According to lab measurements, KBrO4 (298.15 K) has a heat capacity of 120.2 J/(mol K). According to lab measurements, Ir (293 K) has a heat capacity of 24.68 J/(mol K). In the laboratory, Yb2O3 (Ia-3, Mn2O3 type, 298 K) shows a heat capacity of 116 J/(mol K). In the laboratory, Cu2O (300 K) shows a heat capacity of 62.67 J/(mol K). According to lab measurements, Sc (hexagonal) has a heat capacity of 24.5 J/(mol K). According to lab measurements, Be (P63/mmc, hcp, 298 K) has a heat capacity of 16.2 J/(mol K). According to lab measurements, Sb (mean over range, 290 to 373 K) has a heat capacity of 25.6 J/(mol K). According to lab measurements, AuSn (298 K) has a heat capacity of 49.41 J/(mol K). According to lab measurements, Ta (298 K) has a heat capacity of 25.17 J/(mol K). In the laboratory, Au (fcc, 298 K) shows a heat capacity of 25.7 J/(mol K). In the laboratory, Ca3N2 (α, 298 K) shows a heat capacity of 114.6 J/(mol K). In the laboratory, Ag (fcc) shows a heat capacity of 25.75 J/(mol K). In the laboratory, TaC0.81 (ordered carbon vacancies, 300 K) shows a heat capacity of 33.98 J/(mol K). In the laboratory, InSe (298.15 K) shows a heat capacity of 50.3 J/(mol K). According to lab measurements, Fe2(SO4)3 (298 K) has a heat capacity of 264.8 J/(mol K). In the laboratory, Ni (listed as c_v, 293 K) shows a heat capacity of 26.2 J/(mol K).